It takes 1.92 eV to lift an electron across the band gap of silver indium oxide.

For copper indium ditelluride (CuInTe2), the band gap is 0.95 eV.